Experimental results

formula & method & linear thermal expansion coefficient [10⁻⁶/K] \\
\hline
Pu (ε, 748 to 910 K) & experiment & 25.2 \\
Ti (P63/mmc, hcp, average over directions) & experiment & 8.3 \\
CaTiO3 (298 to 1273 K) & experiment & 14.05 \\
LaCr0.9Mg0.1O3 (perovskite, in wet H2, oxygen content 3-delta, 320 to 1270 K) & experiment & 8.4 \\
Si3N4 (polycrystal, 298 to 1273 K) & experiment & 3.7 \\
S (100 K) & experiment & 42 \\
Pt (288 K) & experiment & 8.6 \\
CdTe (F-43m, zincblende, 27 K) & experiment & -3 \\
ThO2 (273 to 300 K) & experiment & 8.1 \\
SrZrO3 (perovskite, along c, 1123 to 1443 K) & experiment & 6.8 \\
Te (along c, 273 to 473 K) & experiment & -2.53 \\
Al2O3 (R-3c, ceramic, α, 99.9% pure, grain size 1-6 um, 298 to 773 K) & experiment & 7.4 \\
Au (mean, mostly over 0-100 C) & experiment & 14.2 \\
Gd2Fe16.5Cr0.5 (P63/mmc, Th2Ni17 type, along a, 294 to 552 K) & experiment & 9.22 \\
GaN (α, along c, 300 K) & experiment & 4.5 \\
Al6Si2O13 (mullite, along b, 573 to 1273 K) & experiment & 6 \\
Mg0.75Fe1.10Mn0.15SiO4 (olivine, along a, 296 to 1173 K) & experiment & 9.2 \\
Al0.9964Zr0.0036 (polycrystal, rapidly quenched foil, 1.2 wt% Zr, 293 K) & experiment & 21.43 \\
Nb (Im-3m, bcc, 373 K) & experiment & 7.05 \\
H2O (ice) & experiment & 50.9 \\
LiTaO3 (in the basal plane, 298 K) & experiment & 16.1 \\
Al2Mo3O12 (Pbcn, orthorhombic, average linear, 773 to 1073 K) & experiment & -2.8 \\
SiO2 (amorphous, bulk glass) & experiment & 0.55 \\
WSi2 (298 K) & experiment & 8.41 \\